Researchers measured Fe (373 K) and found that its thermal conductivity is 67 W/(m K).
Researchers measured Zn (commercially pure, 298 K) and found that its thermal conductivity is 108 W/(m K).
When KY3F10 (Fm-3m, cubic, 300 K) is measured, the thermal conductivity is 3 W/(m K).
When C (graphite, pyrolytic, in the basal plane, 300 K) is measured, the thermal conductivity is 2000 W/(m K).
When SiC (ceramic, 773 K) is measured, the thermal conductivity is 68 W/(m K).
Researchers measured Se (in the basal plane, 150 K) and found that its thermal conductivity is 2.2 W/(m K).
When Si3N4 (1273 K) is measured, the thermal conductivity is 15.9 W/(m K).
Researchers measured AgBr (500 K) and found that its thermal conductivity is 0.57 W/(m K).
Researchers measured SiO2 (amorphous, film, CMOS field oxide film, 300 K) and found that its thermal conductivity is 1.122 W/(m K).
When Pt (673 K) is measured, the thermal conductivity is 72.33 W/(m K).
When MgO (ceramic, sintered, 3-7% porosity, 1273 K) is measured, the thermal conductivity is 6.69 W/(m K).
Researchers measured SiC (alpha, 100 K) and found that its thermal conductivity is 2048 W/(m K).